Experimental results

As measured, Gd (P63/mmc, hcp, 293 K) is found to have a longitudinal speed of sound of 2950 m/s.
As measured, Li (83 K) is found to have a longitudinal speed of sound of 6030 m/s.
As measured, Gd8.67(SiO4)6O (P63/m, oxyapatite) is found to have a longitudinal speed of sound of 5766.3 m/s.
As measured, GaAs (along [111]) is found to have a longitudinal speed of sound of 5401 m/s.
Mn (α, 293 K) was studied experimentally, and its longitudinal speed of sound equals 5560 m/s.
As measured, TeO2 (amorphous, 298 K) is found to have a longitudinal speed of sound of 3403 m/s.
Fe (293 K) was studied experimentally, and its longitudinal speed of sound equals 5957 m/s.
As measured, W (Im-3m, bcc) is found to have a longitudinal speed of sound of 5320 m/s.